Reported measurements

composition & method & melting point [°C] \\
\hline
SbBr3 & experiment & 96.6 \\
Nd6Ge3Se14 (hexagonal, incongruent) & experiment & 904 \\
Tl2S & experiment & 449 \\
Te3Cl2 (P21/c, incongruent (peritectic)) & experiment & 238 \\
Ca4(Al6O12)(SO4) (approximate) & experiment & 1600 \\
Os & experiment & 3045 \\
LaPO4 & experiment & 2072 \\
LiAlSi2O6 (high-temperature tetragonal spodumene) & experiment & 1423 \\
NiI2 & experiment & 800 \\
H2O (ice, air-saturated water, 760 Torr) & experiment & 0 \\
RbBr0.77Cl0.23 (minimum of continuous solid solution) & experiment & 669 \\
TaN & experiment & 3100 \\